compound	Seebeck coefficient (measured) [μV/K]
Co (solid at the melting point)	-10
Mg2Si0.8Sn0.2 (polycrystal, 1.7e+20 carriers per cm³, n-type, Sb-doped, Mg excess, 298 K)	-85
Tl2Ba2CaCu2O8 (Tl-2212, approximate, in the basal plane, 298 K)	14
Zn (300 K)	2.4
Cu (700 K)	4.16
Gd (500 K)	-0.5
Ta (200 K)	-1.5
Si (film, p-type LPCVD polysilicon, B dopant density 1e19 cm-3, resistivity about 60 mohm cm, 300 K)	380
YB12	-3.8
Pt (700 K)	-12.71
SnSe (polycrystal, 7.8e+18 carriers per cm³, n-type, 3% Sb-doped, sintered nanostructured, 300 K)	-198.5
CdSnAs2 (1e+18 carriers per cm³, n-type, 300 K)	-85
Al70Ni15Co15 (decagonal quasicrystal, in the basal plane, 298 K)	-2.5
Sb (298 K)	40
CeFe4Sb12 (Im-3, polycrystal, 5.5e+21 carriers per cm³, filled skutterudite, p-type, 298 K)	59
Pd (older Pb reference scale, 1000 K)	-31.18
Al69.2Pd22.6Mn8.2 (quasicrystal, microprobe composition, nominal Al71Pd21Mn8, 300 K)	64
Li (298 K)	12.2
Sb2Te3 (film, 3.4e+19 carriers per cm³, p-type, (00l)-oriented film, in the basal plane, 298 K)	171
Nb (older Pb reference scale, 273 K)	-0.2
BiCuSeO (1e+18 carriers per cm³, undoped, p-type, approximate, 298 K)	350
Ge0.8Mn0.1Sb0.1Te (1.4e+21 carriers per cm³, p-type, nominal composition, 298 K)	142.96
CoSb3 (5.9e+18 carriers per cm³, skutterudite, n-type, doped with 0.05 at.% Te, approximate)	-300
Cu (900 K)	5.23
Cu0.9934Pt0.0066 (273 K)	-0.6
Ag2Se (1.5e+18 carriers per cm³, β, n-type, analysed composition Ag2.09Se0.91, 298 K)	-200
Nb0.99Zr0.01 (polycrystal, high-purity wire, annealed at 1000 C, 280 K)	-0.5
TaB2 (298 K)	-2.8
Pt (73 K)	5.88
Mo (300 K)	5.6
Y (in the basal plane, 80 K)	-4.5
Ce (1000 K)	-4.8